Measured properties

As measured, AgCl (for I) is found to have an activation energy of diffusion of 36 kcal/mol.

As measured, U (Im-3m, γ, for Fe, 1053 to 1353 K) is found to have an activation energy of diffusion of 12 kcal/mol.

Li2Si3O7 (amorphous, glass, for Li, 543 to 713 K) was studied experimentally, and its activation energy of diffusion equals 15 kcal/mol.

KAlSi3O8 (sanidine, for Ar, 473 to 1273 K) was studied experimentally, and its activation energy of diffusion equals 40 kcal/mol.

As measured, Zn (P63/mmc, hcp, for Zn, 513 to 683 K) is found to have an activation energy of diffusion of 23 kcal/mol.

As measured, Au (8.77 at% Ag in Au, for Ag, 1079 to 1290 K) is found to have an activation energy of diffusion of 37 kcal/mol.

As measured, Pd0.8Ni0.2 (for T) is found to have an activation energy of diffusion of 5.7 kcal/mol.

Co (polycrystal, fcc, for Co, 1465 to 1570 K) was studied experimentally, and its activation energy of diffusion equals 62 kcal/mol.

As measured, Fe (Im-3m, polycrystal, α, for K, 773 to 1073 K) is found to have an activation energy of diffusion of 42 kcal/mol.

Ni (chemical diffusion, 0-1.5 at% W, for W, 1423 to 1563 K) was studied experimentally, and its activation energy of diffusion equals 77 kcal/mol.

As measured, Pd (for T) is found to have an activation energy of diffusion of 5.7 kcal/mol.

As measured, Co0.033Ti0.967 (polycrystal, for Ti, 1166 to 1617 K) is found to have an activation energy of diffusion of 34 kcal/mol.

Li (Im-3m, bcc, for Li, 273 to 359 K) was studied experimentally, and its activation energy of diffusion equals 13 kcal/mol.

Fe0.9653Al0.0347 (polycrystal, for Co) was studied experimentally, and its activation energy of diffusion equals 53 kcal/mol.

As measured, Sb (for Sb, along c, 773 to 893 K) is found to have an activation energy of diffusion of 47 kcal/mol.

Cu0.69Zn0.31 (α, for Cu, 853 to 1178 K) was studied experimentally, and its activation energy of diffusion equals 42 kcal/mol.